Task: give the experimental result for GaAs (F-43m, zincblende, magnitude only).
Answer: piezoelectric coefficient e14 0.16 C/m²

Task: give the experimental result for CdTe (F-43m, zincblende).
Answer: piezoelectric coefficient e14 0.034 C/m²

Q: What piezoelectric coefficient e14 has been measured for InP?
A: -0.035 C/m².

Task: give the experimental result for GaAs (cubic, magnitude only).
Answer: piezoelectric coefficient e14 0.16 C/m²

Q: What piezoelectric coefficient e14 has been measured for SiO2 (α-quartz, left-handed quartz, 293 K)?
A: -0.041 C/m².

Task: give the experimental result for GaSb (F-43m, zincblende).
Answer: piezoelectric coefficient e14 -0.12 C/m²

Task: give the experimental result for CdTe (F-43m, zincblende, magnitude).
Answer: piezoelectric coefficient e14 0.034 C/m²